compound & method & activation energy of diffusion [kJ/mol] \\
\hline
Th (α, for Th, 1373 to 1673 K) & experiment & 347 \\
V (chemical diffusion, combined data, for O, 333 to 2098 K) & experiment & 123.5 \\
Nb0.03U0.97 (γ, intrinsic diffusion in alloy, for U, 966 to 1298 K) & experiment & 124.9 \\
Cd (4 at.% Hg, for Hg, 430 to 475 K) & experiment & 82 \\
Co79Fe21 (polycrystal, for Co, 1373 to 1573 K) & experiment & 272.1 \\
Al0.9985Si0.0015 (polycrystal, for Zn, 673 to 837 K) & experiment & 120.2 \\
Fe (γ, for N) & experiment & 145 \\
W (chemical diffusion, for H, 1103 to 2403 K) & experiment & 37.7 \\